- K2ZrF6 (monoclinic, least principal value): refractive index (lab-measured) 1.455